Laboratory data

LiF (300 K) by measurement -> static permittivity 9.032
Ta2O5 (film, thin film after rapid thermal annealing at 700 C) by measurement -> static permittivity 21